Experimental results

When Zn (hexagonal) is measured, the bulk modulus is 70 GPa.